{"formula": "Cr11Ge8", "source": "experimental", "unit cell": "a = 13.15 Å, b = 15.75 Å, c = 4.95 Å"}
{"formula": "Au12.2In6.3Ca3 (Im-3, 1/1 approximant, Tsai-type)", "source": "experimental", "unit cell": "a = 15.15 Å"}
{"formula": "BaSnS2 (monoclinic)", "source": "experimental", "unit cell": "a = 6.08 Å, b = 12.14 Å, c = 6.24 Å"}
{"formula": "UGaFe (P-62m, Fe2P type)", "source": "experimental", "unit cell": "c = 3.9 Å"}
{"formula": "FeF3 (D0_12)", "source": "experimental", "unit cell": "a = 5.22 Å, c = 13.35 Å"}
{"formula": "Fe2SiO4 (fayalite)", "source": "experimental", "unit cell": "a = 4.82 Å, b = 10.47 Å"}
{"formula": "RbIO3 (R3m)", "source": "experimental", "unit cell": "a = 6.41 Å, c = 7.89 Å"}
{"formula": "P (black phosphorus (A17))", "source": "experimental", "unit cell": "a = 3.31 Å, b = 4.38 Å, c = 10.5 Å"}
{"formula": "Mo2B5 (D8_i)", "source": "experimental", "unit cell": "a = 3.01 Å, c = 20.91 Å"}
{"formula": "Cu2Yb2O5 (powder, orthorhombic indexing, short axis c')", "source": "experimental", "unit cell": "c = 3.44 Å"}
{"formula": "In0.77Tl0.23 (fct martensite, low-temperature phase, face-centred tetragonal cell)", "source": "experimental", "unit cell": "a = 4.69 Å, c = 4.85 Å"}
{"formula": "La3Ba4Na3(PO4)6F2 (P63/m, apatite)", "source": "experimental", "unit cell": "a = 9.86 Å, c = 7.37 Å"}
{"formula": "Sr3Ca11Cu24O41 (chain-ladder composite, orthorhombic, ladder subsystem of composite crystal)", "source": "experimental", "unit cell": "c = 3.91 Å"}
{"formula": "Ca3BN3 (powder, tetragonal)", "source": "experimental", "unit cell": "a = 3.55 Å, c = 8.21 Å"}
{"formula": "Li0.55V2O5 (film, ε)", "source": "experimental", "unit cell": "a = 11.35 Å"}
{"formula": "K2Ag2GeS4 (monoclinic)", "source": "experimental", "unit cell": "a = 13.29 Å, b = 6.36 Å, c = 12.4 Å"}
{"formula": "NH4LiSO4 (room-temperature orthorhombic form)", "source": "experimental", "unit cell": "a = 8.79 Å, b = 9.14 Å, c = 5.28 Å"}
{"formula": "Cu2O (Pn-3m, cuprite)", "source": "experimental", "unit cell": "a = 4.26 Å"}
{"formula": "Au", "source": "experimental", "unit cell": "a = 4.08 Å"}
{"formula": "Co(OH)1.5(NO3)0.5 (P-3m1, C6 type)", "source": "experimental", "unit cell": "a = 3.17 Å, c = 6.95 Å"}
{"formula": "NaBr (cubic)", "source": "experimental", "unit cell": "a = 5.96 Å"}
{"formula": "RbO2 (I4/mmm, C11, face-centred tetragonal cell)", "source": "experimental", "unit cell": "a = 6 Å, c = 7.03 Å"}
{"formula": "MgYSi2O5N (pyroxene)", "source": "experimental", "unit cell": "a = 9.73 Å, b = 8.75 Å, c = 5.31 Å"}
{"formula": "Li (Im-3m, bcc, 298 K)", "source": "experimental", "unit cell": "a = 3.5 Å"}